Measured properties

(Mg0.92Fe0.072)2SiO4 (olivine, adiabatic, Hill average of single-crystal constants, 298 K) was studied experimentally, and its bulk modulus equals 129.4 GPa.
LaB6 (from elastic constants, 200 K) was studied experimentally, and its bulk modulus equals 170 GPa.
RbF (Fm-3m, rock-salt) was studied experimentally, and its bulk modulus equals 31.6 GPa.
BaO was studied experimentally, and its bulk modulus equals 68.5 GPa.